Experimental results

| formula | diffusion prefactor D0 [cm²/s], measured |
|---|---|
| CuZn (β, ordered, 45.65-48.1 at.% Zn, curved Arrhenius plot, linear approximation, for Cu, 653 to 723 K) | 180 |
| Cu0.696Zn0.304 (for Zn, 873 to 1173 K) | 0.73 |
| Al (for Co, 673 to 913 K) | 250 |
| Zr (α, for C, 873 to 1073 K) | 3.51e-05 |
| Au0.525Cd0.475 (for Cd, 643 to 843 K) | 1.36 |
| Pd (α, for H, 233 to 493 K) | 0.0025 |
| Ni0.9686Mo0.0314 (for Co, 1323 to 1523 K) | 0.078 |
| Ag (for Hg, 926 to 1221 K) | 0.079 |
| Pd0.74Ni0.26 (for T) | 0.0039 |
| Ge (Fd-3m, diamond, lattice self-diffusion, for Ge) | 32 |
| Ti0.967Co0.033 (for Ti) | 0.00158 |
| Cu0.36Zn0.64 (γ, chemical interdiffusion coefficient, for Zn, 648 to 923 K) | 0.0099 |
| Be (hexagonal, for Be, along c, 841 to 1321 K) | 0.62 |
| Ni (chemical diffusion, 0-0.1 wt% C, for C, 1123 to 1373 K) | 0.366 |
| Zr (α, for H, 578 to 883 K) | 0.0007 |
| Fe (γ, for As, 1323 to 1573 K) | 0.58 |